| formula | microindentation hardness [GPa], measured |
|---|---|
| WSi2 (tetragonal) | 10.9 |
| TiO2 (923 K) | 1.9614 |
| FeO (1273 K) | 0.09807 |
| Al2O3 (ceramic) | 29.4 |
| NbB (load 0.5 N, 298 K) | 21.5 |
| LaB6 (ceramic) | 27 |
| NbC (fcc (γ)) | 25 |
| Al2O3 (load 1.96 N) | 24.6 |